Measured properties

## Ba0.91Bi0.045K0.045TiO3 (ceramic, perovskite)
Measured results
ferroelectric Curie temperature: 136 °C

## La2Ti2O7 (ceramic, perovskite-layered, textured 79%, spark plasma sintered)
Measured results
ferroelectric Curie temperature: 1461 °C

## PbTa2O6 (orthorhombic, related to tetragonal tungsten bronze)
Measured results
ferroelectric Curie temperature: 260 °C

## Pb0.75Ba0.25Nb2O6 (ceramic, 98.5% dense)
Measured results
ferroelectric Curie temperature: 363 °C

## K0.5Na0.5NbO3 (ceramic, perovskite, tetragonal to cubic transition)
Measured results
ferroelectric Curie temperature: 420 °C

## Bi3TiNbO9 (ceramic, two-layer Aurivillius)
Measured results
ferroelectric Curie temperature: 896 °C

## KBa5TiNb9O30
Measured results
ferroelectric Curie temperature: 290 °C

## K0.95Na0.05Ta0.58Nb0.42O3
Measured results
ferroelectric Curie temperature: 20.7 °C